Be was studied experimentally, and its work function equals 5.08 eV. Ca (Fm-3m, fcc) was studied experimentally, and its work function equals 2.76 eV.